Laboratory data

Q: What density has been measured for CrO3?
A: 2.8 g/cm³.

Q: What density has been measured for Ag0.25Pb3.5Sb0.25Te4 (cubic, calculated from X-ray cell)?
A: 8 g/cm³.

Q: What density has been measured for Th0.015Ta0.06W0.94O3 (tetragonal)?
A: 7.2 g/cm³.

Task: give the experimental result for WP2 (MoP2 type).
Answer: density 9.2 g/cm³

Task: give the experimental result for B2S3 (amorphous, 298 K).
Answer: density 1.6 g/cm³

Task: give the experimental result for NaCaB5O8(OH)2(H2O)3 (P21/c, tuzlaite, from X-ray cell).
Answer: density 2.2 g/cm³

Task: give the experimental result for C (Fd-3m, diamond, natural type IIa).
Answer: density 3.5 g/cm³

Q: What density has been measured for NiSe (R3m, powder, γ, millerite type)?
A: 7.1 g/cm³.

Q: What density has been measured for Zr (P63/mmc, α, 298 K)?
A: 6.5 g/cm³.

Task: give the experimental result for LiAlSi2O6 (spodumene).
Answer: density 3.1 g/cm³

Q: What density has been measured for IrS2 (orthorhombic)?
A: 8.4 g/cm³.

Q: What density has been measured for SiO2 (quartz, initial density before shock)?
A: 2.6 g/cm³.

Task: give the experimental result for CsI (Tl-doped phosphor).
Answer: density 4.5 g/cm³

Q: What density has been measured for Ca3Si6O12(OH)6(H2O)5 (nekoite)?
A: 2.3 g/cm³.

Q: What density has been measured for Fe0.748Al0.252?
A: 6.6 g/cm³.

Q: What density has been measured for Fe (Fm-3m, γ, fcc, 1185 K)?
A: 7.7 g/cm³.

Q: What density has been measured for TiC?
A: 4.9 g/cm³.

Task: give the experimental result for Pd (initial density of shock-compression sample).
Answer: density 12 g/cm³

Task: give the experimental result for Cu (commercial purity).
Answer: density 8.9 g/cm³

Task: give the experimental result for K2B4O7(H2O)4 (orthorhombic).
Answer: density 1.9 g/cm³

Task: give the experimental result for Cu2SiS3 (monoclinic, from X-ray cell).
Answer: density 3.9 g/cm³

Q: What density has been measured for Cu3As (domeykite, 294 K)?
A: 8.1 g/cm³.

Task: give the experimental result for CsLaSiS4 (orthorhombic, calculated from X-ray cell).
Answer: density 3.7 g/cm³

Q: What density has been measured for (NH4)4Fe(CN)6(H2O)3 (298 K)?
A: 1.3 g/cm³.

Q: What density has been measured for NaH2PO4(H2O) (given as specific gravity)?
A: 2 g/cm³.

Q: What density has been measured for Hg3Cl2Te2 (powder)?
A: 7.1 g/cm³.

Task: give the experimental result for MnTiO3 (pyrophanite, specific gravity of natural mineral).
Answer: density 4.5 g/cm³

Task: give the experimental result for Co2SiO4 (Pnma, olivine).
Answer: density 4.7 g/cm³

Q: What density has been measured for Zr2SnC?
A: 7.2 g/cm³.

Task: give the experimental result for NpBr3 (α, hexagonal).
Answer: density 6.6 g/cm³

Task: give the experimental result for Na2SO3(H2O)7 (printed as relative density).
Answer: density 1.6 g/cm³

Q: What density has been measured for NdBr3?
A: 5.3 g/cm³.